W3Re is a metallic conductor, and has no energy gap. Mo3Re is a metallic conductor, and has no energy gap.